Values from experiment

## MgSiO3 (Pbca, enstatite, theoretical density)
Experimental results
density: 3.21 g/cm³

## Al2O3 (corundum, specific gravity, colourless sapphire)
Experimental results
density: 4 g/cm³

## Au (polycrystal, cast, 293 K)
Experimental results
density: 19.3 g/cm³

## Mg3N2 (specific gravity)
Experimental results
density: 2.71 g/cm³

## Ni3(OH)4CO3(H2O)4 (zaratite)
Experimental results
density: 2.66 g/cm³

## Th(NH)2 (R-3m, powder, directly measured, not X-ray)
Experimental results
density: 6.97 g/cm³

## HgS (red (cinnabar))
Experimental results
density: 8.1 g/cm³

## K2SnF6(H2O) (α (monoclinic), specific gravity)
Experimental results
density: 3.053 g/cm³

## Cu2O (Pn-3m, cuprite)
Experimental results
density: 6.15 g/cm³

## CsBr (Pm-3m)
Experimental results
density: 4.488 g/cm³

## CaHPO4 (triclinic, 289 K)
Experimental results
density: 2.892 g/cm³

## Ti2ZrHf0.5VNb0.5Al (polycrystal, B2, as-cast, 298 K)
Experimental results
density: 6.08 g/cm³

## ZnO (pigment, from specific gravity)
Experimental results
density: 5.65 g/cm³

## NbBr5
Experimental results
density: 4.4 g/cm³

## SiO2 (coesite, 298 K)
Experimental results
density: 2.95 g/cm³

## Fe16N2
Experimental results
density: 7.5 g/cm³

## RbO2 (tetragonal)
Experimental results
density: 3.05 g/cm³

## NaB15 (Imma, calculated from the unit cell)
Experimental results
density: 2.428 g/cm³

## AlP (zincblende, 300 K)
Experimental results
density: 2.4 g/cm³

## Na7F(AsO4)2(H2O)19 (Fd-3c, directly measured density)
Experimental results
density: 1.89 g/cm³

## Ca8Mn10(SiO4)3(Si3O10)3(OH)10(H2O)4 (orientite, natural mineral, measured specific gravity)
Experimental results
density: 3.33 g/cm³

## Li2CdGeSe4 (orthorhombic)
Experimental results
density: 4.357 g/cm³

## W (293 K)
Experimental results
density: 19.27 g/cm³

## Sc (hexagonal, 298 K)
Experimental results
density: 2.99 g/cm³

## CsCl (Pm-3m, CsCl type)
Experimental results
density: 3.988 g/cm³

## CsI (Na-activated scintillator)
Experimental results
density: 4.51 g/cm³

## ZnFe2O4 (Fd-3m, franklinite, spinel, specific gravity of mineral)
Experimental results
density: 5.32 g/cm³

## Zn3Pb3TeV2O14 (polycrystal, trigonal, X-ray density)
Experimental results
density: 6.374 g/cm³

## Cu2GeTe3 (300 K)
Experimental results
density: 6.13 g/cm³

## Nb2N (hcp)
Experimental results
density: 8.08 g/cm³

## Fe(SO4)(OH)(H2O)5 (R-3, fibroferrite, measured specific gravity)
Experimental results
density: 1.95 g/cm³

## Na2B4O7(H2O)10 (borax, monoclinic)
Experimental results
density: 1.7 g/cm³